Measured properties

NdFe0.5V0.5O3 (GdFeO3 type, Pbnm setting) | lab-measured | unit cell a = 5.45 Å, b = 5.568 Å, c = 7.752 Å
Fe0.04V0.96 (bcc) | lab-measured | unit cell a = 3.01 Å
DyAuCu4 (F-43m, powder, AuBe5 type, annealed at 500 C, value read from a graph, 298 K) | lab-measured | unit cell a = 7.098 Å
ScPO4 (I41/amd, zircon) | lab-measured | unit cell a = 6.574 Å, c = 5.791 Å
U (α, 573 K) | lab-measured | unit cell a = 2.875 Å, b = 5.863 Å, c = 4.985 Å
BaNa2(NHSO3)2 | lab-measured | unit cell a = 9.36 Å, b = 5.883 Å
Zr (Im-3m, β, bcc, phase stable above 867 C) | lab-measured | unit cell a = 3.62 Å
Fe2ErH4.3 (cubic) | lab-measured | unit cell a = 8.029 Å
Na3AlF6 (cryolite) | lab-measured | unit cell a = 5.4 Å, b = 5.6 Å, c = 7.78 Å
Pb2SiSe4 (monoclinic) | lab-measured | unit cell a = 8.567 Å, b = 7.074 Å, c = 13.616 Å
Bi10.1Co15.9O40 (I23, powder, γ-Bi2O3-like (bcc), oxygen content 40-δ) | lab-measured | unit cell a = 10.138 Å
(Mg0.55Ni0.45)2(Ge0.45Si0.55)O4 (Fd-3m, spinel, synthesised at high pressure) | lab-measured | unit cell a = 8.157 Å
Tl3Rh(NO2)6 (J2_1 or related structure) | lab-measured | unit cell a = 10.91 Å
PbMnO2(OH) (quenselite) | lab-measured | unit cell a = 5.61 Å, b = 5.7 Å, c = 9.15 Å
BaSr2Y6O12 (P63/m, hexagonal) | lab-measured | unit cell a = 10.299 Å, c = 3.409 Å
Mg0.78Al0.75B14 (ceramic) | lab-measured | unit cell a = 5.849 Å, b = 10.317 Å, c = 8.117 Å
Pd17Se15 (cubic, Rh17S15 type) | lab-measured | unit cell a = 10.606 Å
PuTe | lab-measured | unit cell a = 6.151 Å
ZnSe (P63mc, wurtzite) | lab-measured | unit cell a = 3.98 Å, c = 6.53 Å
BaPt(CN)4Br2(H2O)4.5 (P4/mnc) | lab-measured | unit cell a = 9.425 Å, c = 17.085 Å
Cu0.84Al0.16 (fcc) | lab-measured | unit cell a = 3.65 Å
HfPd3 (P63/mmc, TiNi3 type) | lab-measured | unit cell a = 5.606 Å, c = 9.211 Å
CuNd3SiS7 (hexagonal) | lab-measured | unit cell a = 10.08 Å
PdBiSe (cobaltite type) | lab-measured | unit cell a = 6.432 Å
NiAsS (gersdorffite, natural mineral, pyrite-type pattern) | lab-measured | unit cell a = 5.68 Å
PtMnSb (F-43m, film, C1b, nanocrystalline, laser-crystallised from amorphous film) | lab-measured | unit cell a = 6.17 Å
Pr0.69B6 (Pm-3m, CaB6 type) | lab-measured | unit cell a = 4.136 Å
NH4ClO4 (orthorhombic) | lab-measured | unit cell a = 9.202 Å, b = 5.816 Å, c = 7.449 Å
CdHg(SCN)4 (tetragonal) | lab-measured | unit cell c = 4.22 Å
Fe (Im-3m, δ, bcc, A2, high-temperature phase, stable above 1665 K) | lab-measured | unit cell a = 2.932 Å
Fe7S8 (~B8 superstructure, monoclinic) | lab-measured | unit cell a = 6.86 Å, b = 11.9 Å, c = 22.7 Å
Au3Zn (tetragonal) | lab-measured | unit cell a = 5.586 Å, c = 33.4 Å